Laboratory data

MgAl2O4 (Fd-3m, spinel, 293 K) | experimental | unit cell a = 8.081 Å